{"formula": "MnSO4(H2O)4 (at 589 nm, in white light, greatest principal value)", "source": "measured", "refractive index": 1.5}
{"formula": "MgF2 (film, at 550 nm, evaporated film, substrate at 30 C, packing density 0.72)", "source": "measured", "refractive index": 1.3}
{"formula": "K2Al2(SO4)4 (at 589 nm, in the basal plane)", "source": "measured", "refractive index": 1.5}
{"formula": "Al2O3 (at 4300 nm, sapphire)", "source": "measured", "refractive index": 1.7}
{"formula": "Ba2NaNb5O15 (at 589 nm)", "source": "measured", "refractive index": 2.3}
{"formula": "CaMgSi2O6 (C2/c, at 589 nm, diopside, natural, about 2% Fe, least principal value)", "source": "measured", "refractive index": 1.7}
{"formula": "Tl2Ni(SeO4)2(H2O)6 (at 589 nm, middle principal value)", "source": "measured", "refractive index": 1.6}
{"formula": "Mg(OH)2 (P-3m1, at 589 nm, brucite, along c)", "source": "measured", "refractive index": 1.6}
{"formula": "Ca3Al2(SiO4)3 (Ia-3d, at 589 nm, grossular, approximate)", "source": "measured", "refractive index": 1.7}
{"formula": "CaSiO3 (at 589 nm, wollastonite, greatest principal value)", "source": "measured", "refractive index": 1.6}
{"formula": "InSb (undoped, high-frequency value from analysis of infrared reflectivity)", "source": "measured", "refractive index": 4}
{"formula": "Mg1.34Fe0.66SiO4 (at 589 nm, olivine, natural meteoritic olivine, about 33 mol% Fe2SiO4, greatest principal value)", "source": "measured", "refractive index": 1.7}
{"formula": "SrAl3(PO4)(SO4)(OH)6 (R-3m, at 589 nm, svanbergite, in the basal plane)", "source": "measured", "refractive index": 1.6}
{"formula": "NaH2PO4(H2O)2 (at 589 nm, anisotropic crystal)", "source": "measured", "refractive index": 1.5}
{"formula": "GaAs (at 895 nm)", "source": "measured", "refractive index": 3.6}
{"formula": "KH2AsO4 (at 546 nm, tetragonal (-42m), along c)", "source": "measured", "refractive index": 1.5}
{"formula": "ZnS (typical value)", "source": "measured", "refractive index": 2.4}
{"formula": "Na0.18Ca0.82Al1.82Si2.18O8 (at 589 nm, bytownite (plagioclase), natural mineral, minor K and Fe, middle principal value)", "source": "measured", "refractive index": 1.6}
{"formula": "BaTiO3 (at 546 nm, 4mm, in the basal plane)", "source": "measured", "refractive index": 2.4}
{"formula": "TiO2 (Pbca, brookite, natural mineral)", "source": "measured", "refractive index": 2.6}
{"formula": "RbH2AsO4 (at 546 nm, tetragonal I, along c, 298 K)", "source": "measured", "refractive index": 1.5}
{"formula": "CaSi2AlGaO8 (at 589 nm, least principal value)", "source": "measured", "refractive index": 1.6}
{"formula": "MgTiO3 (geikielite (hexagonal), mean index)", "source": "measured", "refractive index": 2.2}
{"formula": "CdCl2(H2O)2.5 (monoclinic, single value)", "source": "measured", "refractive index": 1.7}
{"formula": "Au (at 560 nm, 273 K)", "source": "measured", "refractive index": 0.31}
{"formula": "CaCO3 (R-3c, at 1849 nm, calcite, in the basal plane)", "source": "measured", "refractive index": 1.6}
{"formula": "SiO2 (amorphous, at 5000 nm, fused quartz)", "source": "measured", "refractive index": 1.3}
{"formula": "Si (at 826.6 nm)", "source": "measured", "refractive index": 3.7}
{"formula": "Mg3Pr2(NO3)12(H2O)24 (at 486.1 nm, hexagonal, in the basal plane)", "source": "measured", "refractive index": 1.5}
{"formula": "Nd2O3 (at 2000 nm)", "source": "measured", "refractive index": 1.9}
{"formula": "Ca(N3)2(N2H4)2 (at 589 nm, orthorhombic, middle principal value)", "source": "measured", "refractive index": 1.6}
{"formula": "Sr0.65Ba0.35Nb2O6 (at 633 nm, in the basal plane)", "source": "measured", "refractive index": 2.3}